Measured properties

[lab-measured] Al5FeSi (monoclinic): unit cell = a = 6.12 Å, b = 6.12 Å
[lab-measured] KZnF3 (perovskite, cubic perovskite cell): unit cell = a = 4.06 Å
[lab-measured] MnBi (low-temperature phase (LTP)): unit cell = a = 4.285 Å, c = 6.113 Å
[lab-measured] CaAl2Si6O16(H2O)4 (yugawaralite, 13 K): unit cell = a = 6.7 Å, b = 13.972 Å, c = 10.039 Å
[lab-measured] MoFe (P42/mnm, D8b (sigma)): unit cell = a = 9.19 Å, c = 4.814 Å
[lab-measured] Sm2O2SO4 (powder, orthorhombic): unit cell = b = 4.047 Å
[lab-measured] HoCo2B2C (298 K): unit cell = a = 3.5 Å, c = 10.545 Å
[lab-measured] NaAlSiO4 (high carnegieite, cubic, 1023 K): unit cell = a = 7.325 Å
[lab-measured] WC (P-6m2, Bh): unit cell = a = 2.9 Å, c = 2.83 Å
[lab-measured] P4W12O44: unit cell = a = 5.293 Å, b = 6.56 Å, c = 23.549 Å
[lab-measured] Sr(Co0.33Nb0.67)O3 (Fm-3m, (NH4)3FeF6 structure, ordered perovskite): unit cell = a = 8.01 Å
[lab-measured] Ti0.318Fe0.242Al0.440 (298 K): unit cell = a = 12.04 Å
[lab-measured] Cr1.04Fe0.96B (M2B (orthorhombic)): unit cell = a = 14.585 Å, b = 7.331 Å, c = 4.223 Å
[lab-measured] LaNi5: unit cell = a = 5.017 Å, c = 3.982 Å
[lab-measured] Nd1.2Fe9.8V2.2 (I4/mmm, polycrystal, ThMn12 type, nominal composition, dominant phase): unit cell = a = 8.55 Å, c = 4.77 Å
[lab-measured] CuZn2InSe4 (F-43m, sphalerite type): unit cell = a = 5.733 Å